{"formula": "CaS (Fm-3m, rock salt)", "source": "measured", "unit cell": "a = 5.7 Å"}
{"formula": "CaMgAl(PO4)2(OH)(H2O)4 (overite)", "source": "measured", "unit cell": "a = 14.78 Å, b = 18.78 Å, c = 7.14 Å"}
{"formula": "Tl2Ba2Ca3Cu4O12", "source": "measured", "unit cell": "a = 3.85 Å, c = 42 Å"}
{"formula": "PdIn (Pm-3m, B2)", "source": "measured", "unit cell": "a = 3.25 Å"}
{"formula": "AlPO4 (hexagonal, uncontaminated crystal)", "source": "measured", "unit cell": "a = 4.929 Å"}
{"formula": "CaAl2Si2O7(OH)2(H2O) (lawsonite, 298 K)", "source": "measured", "unit cell": "a = 8.787 Å, b = 5.836 Å, c = 13.123 Å"}
{"formula": "K2Cu(SO4)Cl2 (chlorothionite, synthetic)", "source": "measured", "unit cell": "a = 6.117 Å, b = 7.713 Å, c = 16.165 Å"}
{"formula": "Zn3P2 (P42/nmc, D5_9 type)", "source": "measured", "unit cell": "a = 8.12 Å, c = 11.47 Å"}
{"formula": "Nd2Zr2O7 (Fd-3m, pyrochlore)", "source": "measured", "unit cell": "a = 10.661 Å"}
{"formula": "K4Ni(N3)6(H2O)2", "source": "measured", "unit cell": "a = 6.535 Å, b = 10.819 Å, c = 11.454 Å"}
{"formula": "VCl2Br (R-3, BiI3 type)", "source": "measured", "unit cell": "a = 6.186 Å, c = 17.9 Å"}
{"formula": "Tl2SrFe(NO2)6 (J2_1 or related)", "source": "measured", "unit cell": "a = 10.4 Å"}